Experiment gives Be3Al2Si6O18 (P6/mcc, beryl, 298 K) an elastic constant C11 of 308.5 GPa.
Experiment gives Fe (Im-3m, bcc, 298 K) an elastic constant C11 of 226 GPa.
Experiments find that NaI (Fm-3m, rocksalt) has an elastic constant C11 of 30.2 GPa.
Experiment gives ZnS (β) an elastic constant C11 of 104.62 GPa.
Experiment gives Ti0.9302Cr0.0698 (Im-3m, bcc, 300 K) an elastic constant C11 of 125 GPa.
Experiments find that LiTaO3 has an elastic constant C11 of 228 GPa.
Experiments find that Mg2SiO4 (forsterite, adiabatic, 298 K) has an elastic constant C11 of 328 GPa.
Experiment gives Ti0.44Al0.56 (Al-rich TiAl) an elastic constant C11 of 186 GPa.